| Material | Band gap (eV) |
|---|---|
| Pb₂GeSe₄ | 1.42 |
| Pb₃Se₂Br₂ | 1.48 |